Measured properties

According to lab measurements, KF (298 K) has a formation enthalpy of -134.5 kcal/mol.

According to lab measurements, Na4P2O7 (298 K) has a formation enthalpy of -760.8 kcal/mol.

In the laboratory, Tb2O3 (298 K) shows a formation enthalpy of -436.8 kcal/mol.

In the laboratory, La(BrO3)3(H2O)9 (298 K) shows a formation enthalpy of -857.9 kcal/mol.

In the laboratory, TlF3 (298 K) shows a formation enthalpy of -136.9 kcal/mol.

In the laboratory, RbReO4 (298 K) shows a formation enthalpy of -256.9 kcal/mol.

According to lab measurements, WCl6 (298 K) has a formation enthalpy of -142 kcal/mol.

In the laboratory, Ta2O5 (298 K) shows a formation enthalpy of -486 kcal/mol.